Laboratory data

Q: What density has been measured for Al(IO3)2NO3(H2O)6 (P321)?
A: 2.78 g/cm³.

Task: give the experimental result for MnNb2O6 (manganocolumbite).
Answer: density 5.28 g/cm³

Q: What density has been measured for TiSi2 (orthorhombic)?
A: 3.9 g/cm³.

Q: What density has been measured for (K2S2O3)3(H2O)5?
A: 2.23 g/cm³.

Q: What density has been measured for Fe2P (hexagonal, theoretical density)?
A: 6.9 g/cm³.

Task: give the experimental result for H2O (ice VIII, quenched, metastable at 1 atm, 98 K).
Answer: density 1.5 g/cm³

Q: What density has been measured for MgF2 (P42/mnm, sellaite)?
A: 3.17 g/cm³.

Task: give the experimental result for P (β white).
Answer: density 1.88 g/cm³